As measured, Fe (bcc, interstitial diffusion, for N) is found to have a diffusion prefactor D0 of 0.0047 cm²/s.
As measured, Ce (γ, for Co, 920 to 1000 K) is found to have a diffusion prefactor D0 of 0.0016 cm²/s.
As measured, Cu (for O, 873 to 1273 K) is found to have a diffusion prefactor D0 of 0.0058 cm²/s.
As measured, Sn (for Au, along a) is found to have a diffusion prefactor D0 of 0.16 cm²/s.
GaAs (slow component, anomalous diffusion, for Ag, 773 to 1433 K) was studied experimentally, and its diffusion prefactor D0 equals 0.0025 cm²/s.
As measured, Y2O3 (for O, 1333 to 1513 K) is found to have a diffusion prefactor D0 of 6.06e-06 cm²/s.
GaAs (for Au, 1013 to 1298 K) was studied experimentally, and its diffusion prefactor D0 equals 0.001 cm²/s.
Fe0.77Ni0.23 (for Fe, 1223 to 1473 K) was studied experimentally, and its diffusion prefactor D0 equals 0.6 cm²/s.
Ni0.8981Cr0.1Mn0.0019 (for Cr, 1373 to 1533 K) was studied experimentally, and its diffusion prefactor D0 equals 1.4 cm²/s.
As measured, V (Im-3m, bcc, dilute concentration, for D) is found to have a diffusion prefactor D0 of 0.00038 cm²/s.
Si (vacancy-limited, interstitial-substitutional mechanism, reanalysed data, for Au, 973 to 1573 K) was studied experimentally, and its diffusion prefactor D0 equals 1150 cm²/s.
SiO2 (amorphous, for O) was studied experimentally, and its diffusion prefactor D0 equals 0.00027 cm²/s.
As measured, U0.5Zr0.5 (γ, interdiffusion, for Zr, 1223 to 1348 K) is found to have a diffusion prefactor D0 of 8e-05 cm²/s.
As measured, Mg2SiO4 (forsterite, for Fe, along c, 1173 to 1473 K) is found to have a diffusion prefactor D0 of 0.0041 cm²/s.
Pd (for D) was studied experimentally, and its diffusion prefactor D0 equals 0.0017 cm²/s.
Si0.55Ge0.45 (for Ge, 1073 to 1378 K) was studied experimentally, and its diffusion prefactor D0 equals 2074 cm²/s.